Q: What extinction coefficient has been measured for VSi2 (P6222, at 12398 nm, C40, in the basal plane)?
A: 22.

Q: What extinction coefficient has been measured for In0.44Sn0.03O0.53 (amorphous, film, at 730 nm, indium tin oxide, 200 nm thick, grown at room temperature in 10 mtorr oxygen)?
A: 0.003.

Q: What extinction coefficient has been measured for Na (film, at 365 nm, 298 K)?
A: 1.4.

Task: give the experimental result for Au (at 10000 nm).
Answer: extinction coefficient 68

Q: What extinction coefficient has been measured for Si (amorphous, at 619.9 nm, sensitive to preparation and hydrogen content)?
A: 0.46.

Q: What extinction coefficient has been measured for Al (at 619.9 nm)?
A: 7.5.

Q: What extinction coefficient has been measured for Bi (at 589.3 nm, bulk metal)?
A: 3.3.

Q: What extinction coefficient has been measured for Cu (film, at 600 nm, evaporated copper)?
A: 3.